Values from experiment

Fe1.03Te0.7Se0.3 by measurement -> superconducting temperature 13 K
La1.48Nd0.4Sr0.12CuO4 by measurement -> superconducting temperature 6.7 K
Rh0.04Ti0.96 (cubic) by measurement -> superconducting temperature 2 K
V3Ge (Pm-3n, film, A15, composition approximate) by measurement -> superconducting temperature 11 K